Measured properties

compound	refractive index (experimental)
Cr2O3 (R-3c, at 671 nm, corundum type, in the basal plane)	2.5
CaF2 (polycrystal, at 1000 nm)	1.4289
K2SO4 (at 486.1 nm, arcanite, greatest principal value)	1.5023
MgSiO3 (at 589 nm, clinoenstatite, single value for birefringent crystal)	1.65
FeGe(OH)6 (P42/n, at 589 nm, stottite, along c)	1.728
CaF2	1.44
NaF (at 1014 nm)	1.3215
Al(OH)2Cl(H2O)4 (at 589 nm, cadwaladerite)	1.513
LiNbO3 (average over directions)	2.31
GeO2 (hexagonal quartz type, in the basal plane)	1.695
InN (at 820 nm, carrier density above 1e20 cm-3)	2.93
BaB2O4 (R3c, at 404.7 nm, β, along c)	1.5675
Cs2LiYCl6 (elpasolite, Ce-doped)	1.81
SrTiO3 (perovskite)	2.38
AsS (at 589 nm, realgar, natural mineral, middle principal value)	2.684
MnS2 (Pa-3, at 671 nm, hauerite)	2.69